Experimental results

compound & method & density [g/cm³] \\
\hline
EuB6 (Pm-3m, powder, CaB6 type) & experiment & 4.89 \\
HgO (298 K) & experiment & 11.14 \\
V3Si (cubic) & experiment & 5.7 \\
Ce & experiment & 6.743 \\
MgAl2O4 (Fd-3m, spinel, X-ray density, 298 K) & experiment & 3.582 \\
Sn3SeI4 (tetragonal) & experiment & 5.6 \\
Tl4SnTe3 (tetragonal, calculated from lattice parameters) & experiment & 8.65 \\
PuP2O7 (cubic) & experiment & 4.37 \\
DyAl (cubic) & experiment & 6.298 \\
BeF2 (amorphous) & experiment & 1.982 \\
TiC & experiment & 4.95 \\
ZnSeO3(H2O)2 (monoclinic, calculated from lattice parameters) & experiment & 3.52 \\
Na3.88Cs2.12U2(SiS4)2(Si2S7) (monoclinic, calculated from X-ray cell) & experiment & 3.5 \\
Zn3N2 (cubic, Tl2O3 type) & experiment & 6.4 \\
Al2O3 (γ, 293 K) & experiment & 3.65 \\
KFe(SO4)2(H2O) (P21/m, krausite, measured specific gravity) & experiment & 2.84 \\